Values from experiment

CO2 (Pa-3, low-temperature limit, calorimetric) | experimental | Debye temperature 151.8 K
Mn (cubic, low-temperature limit, calorimetric, 0 K) | experimental | Debye temperature 390 K
Sn (I41/amd, white, from data near half the Debye temperature, calorimetric) | experimental | Debye temperature 170 K
Gd (calorimetric) | experimental | Debye temperature 160 K
Pu0.98Ga0.02 (Fm-3m, δ, diffraction) | experimental | Debye temperature 121 K
Co (calorimetric) | experimental | Debye temperature 452 K
NaI (from room-temperature elastic constants, elastic, 298 K) | experimental | Debye temperature 153 K
Mg2SiO4 (elastic, 1200 K) | experimental | Debye temperature 704 K